{"formula": "Yb", "source": "experimental", "heat of fusion [kcal/mol]": 1.83}
{"formula": "H2O (ice I)", "source": "experimental", "heat of fusion [kcal/mol]": 1.437}
{"formula": "LaSn3 (Pm-3m, AuCu3 type)", "source": "experimental", "heat of fusion [kcal/mol]": 11.5}
{"formula": "MgZn2 (P63/mmc, C14)", "source": "experimental", "heat of fusion [kcal/mol]": 9.687}
{"formula": "Au (Fm-3m, fcc)", "source": "experimental", "heat of fusion [kcal/mol]": 2.955}
{"formula": "Si (Fd-3m, diamond)", "source": "experimental", "heat of fusion [kcal/mol]": 11.1}
{"formula": "Li2SiO3", "source": "experimental", "heat of fusion [kcal/mol]": 7.2}
{"formula": "N2 (solid)", "source": "experimental", "heat of fusion [kcal/mol]": 0.1732}
{"formula": "Mg2Pb", "source": "experimental", "heat of fusion [kcal/mol]": 9.4}
{"formula": "Sm", "source": "experimental", "heat of fusion [kcal/mol]": 2.06}
{"formula": "Co", "source": "experimental", "heat of fusion [kcal/mol]": 3.7}
{"formula": "H2Se (I)", "source": "experimental", "heat of fusion [kcal/mol]": 0.601}
{"formula": "Ge", "source": "experimental", "heat of fusion [kcal/mol]": 8.35}
{"formula": "AgCl", "source": "experimental", "heat of fusion [kcal/mol]": 3.1}
{"formula": "B2O3", "source": "experimental", "heat of fusion [kcal/mol]": 5.27}
{"formula": "V", "source": "experimental", "heat of fusion [kcal/mol]": 5.461}